compound	refractive index (lab-measured)
HfOCl2(H2O)8 (tetragonal, least principal value)	1.543
CuInS2 (at 2000 nm, along c)	2.5918
(NH4)2Mg(SO4)2(H2O)6 (at 486.1 nm, boussingaultite, greatest principal value)	1.4842
B (polycrystal, at 650 nm, about 1000 ppm impurities, mainly carbon)	3.38
CePO4 (P21/c, at 589 nm, monazite, greatest principal value)	1.841
KLiMg2Si4O10F2 (at 589 nm, taeniolite, middle principal value)	1.553
PbTe (at 633 nm)	6.3
YVO4 (at 1079.5 nm, in the basal plane)	1.9572